Laboratory data

When GaN (film, 2e+18 carriers per cm³, n-type, Si-doped, OMVPE on 6H-SiC, carriers = donor concentration) is measured, the electron mobility is 257 cm²/(V s).

When Ga2O3 (C2/m, film, β, unintentionally doped, MOCVD-grown, Hall, 298 K) is measured, the electron mobility is 176 cm²/(V s).

Researchers measured GaSe (along c) and found that its electron mobility is 80 cm²/(V s).

When SiC (P63mc, film, 2.2e+15 carriers per cm³, 6H, undoped n-type epilayer, MBE-grown, Hall, 298 K) is measured, the electron mobility is 371 cm²/(V s).

When SiC (α, purest material available, drift, 300 K) is measured, the electron mobility is 400 cm²/(V s).

Researchers measured CdSe (drift, 300 K) and found that its electron mobility is 800 cm²/(V s).

Researchers measured Ge (intrinsic, purest form, drift, 300 K) and found that its electron mobility is 3900 cm²/(V s).

Researchers measured InP (film, 6.3e+14 carriers per cm³, n-type, undoped epitaxial layer, Hall, 300 K) and found that its electron mobility is 5100 cm²/(V s).

When Si (film, 2e+19 carriers per cm³, n+ polycrystalline film, P-doped, solid phase crystallized, after rapid thermal anneal, Hall, 300 K) is measured, the electron mobility is 71 cm²/(V s).

Researchers measured Bi3Se2Te (film, 3.6e+20 carriers per cm³, n-type, nanocrystalline PLD film, 298 K) and found that its electron mobility is 34.4 cm²/(V s).

Researchers measured InN (film, 4.8e+20 carriers per cm³, n-type, magnetron sputtered on sapphire) and found that its electron mobility is 38 cm²/(V s).

When PbSe (300 K) is measured, the electron mobility is 1800 cm²/(V s).